Reported measurements

| composition | ordered moment [μB], experimental |
|---|---|
| Nd3Co13B2 (1a site, for Nd, 295 K) | 1.7 |
| CoO (NaCl structure, for Co) | 3.6 |
| (CuCl0.95Br0.05)LaNb2O7 (for Cu) | 0.2 |
| NdCo2.5Fe1.5B (6i site, for Fe, 2 K) | 1.2 |
| NaMnAs (P4/nmm, PbFCl type, extrapolated to 0 K, for Mn) | 4.01 |
| Nd2Fe13SiBH2.8 (P42/mnm, 4f site, for Nd, 2 K) | 3 |
| Y2Co14B (k1 site, for Co, 4.2 K) | 1.36 |
| DyFe3(BO3)4 (P3121, powder, total moment, for Dy, 3 K) | 6.4 |
| Mn0.5V0.5Te (P63/mmc, NiAs type, saturation moment per Mn ion, for Mn) | 4.8 |
| Y2Fe12.13Si1.87B (P42/mnm, 16k2 site, for Fe, 8 K) | 2.1 |
| CsCoCl3 (powder, for Co, 4.2 K) | 3 |
| La2CuO4 (Cmce, orthorhombic, approximate value, staggered moment, for Cu) | 0.5 |
| Fe (Fm-3m, γ (fcc), antiferromagnetic ground state, for Fe) | 0.5 |
| MnTiO3 (I, for Mn) | 4.55 |
| Sr2Fe2O5 (Pnma, for Fe, 77 K) | 4.5 |
| CoBr2 (P-3m1, CdI2 type, for Co) | 2.8 |
| Mn3Ge (I4/mmm, D0_22, 4d site (MnII), c-axis moment, for Mn, along c) | 1.9 |
| TbZn2 (Imma, for Tb, 4.2 K) | 8.8 |
| Fe3Al (Fm-3m, ordered Fe3Al type, beta1 site, eight Fe nearest neighbours, for Fe, 298 K) | 2.14 |
| Fe3Se4 (C2/m, powder, monoclinic, pseudo NiAs type, Fe(1) site, 2(c), for Fe, 4.2 K) | 2.89 |
| Fe3Si (Fm-3m, D0_3 (AlFe3 type), C site, for Fe, 0 K) | 2.2 |
| Sr2CuO3 (for Cu) | 0.06 |
| Fe (Fm-3m, γ (fcc), approximate value, for Fe) | 0.6 |
| FeMnAs (P4/nmm, tetragonal, for Mn, 290 K) | 3.6 |
| Y2Fe14BN0.317 (P42/mnm, 16k2 site, for Fe, 300 K) | 1.89 |
| Mn (α, site II, for Mn) | 1.7 |
| NpFe2 (polycrystal, Laves phase, for Fe, 5 K) | 1.05 |
| BaCo2(AsO4)2 (R-3, helimagnetic, moments in (001) plane, for Co, 4.2 K) | 2.9 |
| FeRh (Pm-3m, CsCl type, ferromagnetic state above 320 K, near-equiatomic, for Rh) | 0.97 |
| FeCo (Pm-3m, CsCl type, ordered alloy, local moment, excludes -0.2 muB per atom non-local moment, for Fe) | 3.2 |
| PrCrO3 (Pnma, for Pr, 4.2 K) | 0.5 |
| MnNiSi (Pnma, TiNiSi type, for Mn) | 2.4 |